Reported measurements

Experiment gives BaRuO3 (rhombohedral, three shorter Ru-O distances, for Ru-O) a bond length of 1.96 Å.
Experiment gives Sb (for Sb-Sb, 298 K) a bond length of 2.9 Å.
Experiments find that BaLaGa3O7 (P-421m, tetragonal, Ga-I to O-I site, for Ga-O) has a bond length of 1.837 Å.
Experiments find that NaF (Fm-3m, rock salt, for Na-F) has a bond length of 2.32 Å.